KCl (approximate) was studied experimentally, and its Schottky defect formation energy equals 230 kJ/mol. As measured, LiI (Fm-3m, sodium chloride structure) is found to have a Schottky defect formation energy of 102.4 kJ/mol. AgBr was studied experimentally, and its Schottky defect formation energy equals 150.8 kJ/mol. As measured, KCl is found to have a Schottky defect formation energy of 230 kJ/mol.